compound, source, thermal conductivity [W/(m K)]
"TiN (ceramic, typical value)", measured, 38
"Cu (highest-purity specimen, 300 K)", measured, 398
"Al (A5L conductor grade, 273.15 K)", measured, 202
"Al2O3 (ceramic, 99% alumina substrate)", measured, 29
"YB6 (ceramic, lattice part, total minus Wiedemann-Franz electronic part, hot-pressed, 298 K)", measured, 13
Cu (473 K), measured, 393
Ni (173 K), measured, 121
"Ga2Te3 (polycrystal, zinc-blende, approximate, nearly temperature independent, fully dense, with vacancy planes)", measured, 0.5
Mg (173 K), measured, 178
"Al2O3 (ceramic, α, 77 K)", measured, 150
"Cu (oxygen-free copper, 99.92% min, 298 K)", measured, 398
"Ba8Ga16Ge30 (n-type, 900 K)", measured, 1.3
"Cu3SbSe4 (total, 673 K)", measured, 1
"Sb2Te3 (film, total, PVD film, 298 K)", measured, 3.5
"SnSe (Pnma, polycrystal, total, 300 K)", measured, 0.65
"CuSnCrSe4 (Fd-3m, polycrystal, spinel, hot-pressed, >90% dense, 298 K)", measured, 2
"NaAl11O17 (ceramic, beta alumina, nominal composition, 680 K)", measured, 2.9
"FeSi2 (Cmce, polycrystal, β, Mn-doped, p-type, 298 K)", measured, 6
"Cu (commercial purity, 273 K)", measured, 385
"Cu0.951Zn0.049 (5 wt% Zn, 293 K)", measured, 243
Ni (673 K), measured, 59
"Ga2O3 (β, along [010])", measured, 23
"MgAl2O4 (Fd-3m, spinel, 0% porosity, 873 K)", measured, 8
Cu3Sn (orthorhombic Cu3Ti type), measured, 70